Reported measurements

- AgCl0.391Br0.609 (Fm-3m, rock salt, Hill average of single-crystal constants, 298 K): shear modulus (experimental) 8.43 GPa
- Mg: shear modulus (experimental) 17.7 GPa
- TiC (carbon-deficient, C/Ti 0.91, 298 K): shear modulus (experimental) 186 GPa
- H2O (hexagonal ice, Hill average of measured single-crystal constants, 257 K): shear modulus (experimental) 3.66 GPa
- Ni (fcc): shear modulus (experimental) 86 GPa
- Fe72.5Ga27.5 (Im-3m, A2, along [110]): shear modulus (experimental) 7.5 GPa
- Mg2SiO4 (wadsleyite (β), isotropic average, 298 K): shear modulus (experimental) 114 GPa
- CaF2 (Fm-3m): shear modulus (experimental) 42.5 GPa
- Ag (Voigt average of single-crystal constants): shear modulus (experimental) 33.8 GPa
- SiO2 (amorphous, vitreous silica, less than 100 ppm water, 300 K): shear modulus (experimental) 31.3 GPa
- W (polycrystal): shear modulus (experimental) 151 GPa
- Si3N4 (ceramic, hot-pressed with MgO sintering aid, 298 K): shear modulus (experimental) 120 GPa